- LiOH(H2O) (monoclinic): formation enthalpy (experimental) -791 kJ/mol
- SeO3 (298 K): formation enthalpy (experimental) -170 kJ/mol
- NiS (298 K): formation enthalpy (experimental) -88 kJ/mol
- BaS (cubic): formation enthalpy (experimental) -442 kJ/mol
- Al6Si2O13 (mullite, 298 K): formation enthalpy (experimental) -6771.7 kJ/mol
- SiC (298 K): formation enthalpy (experimental) -73.22 kJ/mol
- Na2S (298 K): formation enthalpy (experimental) -374.47 kJ/mol
- Pt(NH3)4I2 (298 K): formation enthalpy (experimental) -534.7 kJ/mol
- PbSiO3 (298 K): formation enthalpy (experimental) -1145.7 kJ/mol
- CaF2 (298.15 K): formation enthalpy (experimental) -1226 kJ/mol
- SnO2 (298 K): formation enthalpy (experimental) -581 kJ/mol
- Mg2Ga (referred to solid Mg and solid Ga): formation enthalpy (experimental) -35.1 kJ/mol
- Ta2O5 (298 K): formation enthalpy (experimental) -2091.6 kJ/mol
- ZnS (F-43m, zinc blende, 298 K): formation enthalpy (experimental) -203 kJ/mol
- Mn3O4 (tetragonal, 293 K): formation enthalpy (experimental) -1386 kJ/mol
- Pb0.5In0.5 (solid solution from solid In and solid Pb, 315 K): formation enthalpy (experimental) 1.29 kJ/mol